Values from experiment

Measurements on Ta2Rb2H(PO4)2(P5O16) yield a unit cell of a = 5.173 Å, b = 18.458 Å, c = 10.803 Å.
By experiment, one obtains for SnTaS2 (hexagonal) a unit cell of c = 17.4 Å.
By experiment, one obtains for PuFe2 (Fd-3m, Cu2Mg type) a unit cell of a = 7.178 Å.
Measurements on CsNO2 (Pm-3m, cubic) yield a unit cell of a = 4.389 Å.
Measurements on Pb (powder, fcc, 298 K) yield a unit cell of a = 4.95 Å.
Measurements on (NH4)2S2O3 yield a unit cell of a = 10.22 Å, b = 6.5 Å, c = 8.82 Å.
Measurements on CrN yield a unit cell of a = 4.149 Å.
Measurements on MnBi (P63/mmc, NiAs type) yield a unit cell of a = 4.28 Å, c = 6.11 Å.
Measurements on AlCl3(H2O)6 (chloraluminite) yield a unit cell of a = 11.831 Å, c = 11.91 Å.
By experiment, one obtains for LiNaMoO4(H2O)2 a unit cell of a = 8.219 Å, b = 10.372 Å, c = 13.277 Å.
By experiment, one obtains for ZrO2 (Fm-3m, cubic fluorite, high-temperature phase) a unit cell of a = 5.27 Å.
Measurements on CuFe2O4 (tetragonal spinel, slow cooled, pseudo-cubic spinel cell) yield a unit cell of a = 8.22 Å, c = 8.7 Å.